Experimental results

[experimental] Ca2SiO3(OH)2 (hillebrandite, natural): density = 2.684 g/cm³
[experimental] B4C (hexagonal, X-ray density): density = 2.52 g/cm³
[experimental] H2O (ice, density minimum of ice near freezing point): density = 0.92 g/cm³
[experimental] Co3S4 (Fd-3m, linnaeite, calculated from X-ray cell): density = 4.85 g/cm³
[experimental] Na4Al3Si9O24Cl (marialite, 298 K): density = 2.566 g/cm³
[experimental] Fe3O4 (Fd-3m, magnetite, printed as specific gravity): density = 5.18 g/cm³
[experimental] RhPS (pyrite type, 298 K): density = 6.14 g/cm³
[experimental] SrB6 (Pm-3m): density = 3.3 g/cm³